Task: give the experimental result for Si (p-type, 298 K).
Answer: thermal conductivity 150 W/(m K)